Values from experiment

[measured] (NH4)2S2O6(H2O)0.5 (monoclinic): density = 1.704 g/cm³
[measured] HoBe13: density = 3.51 g/cm³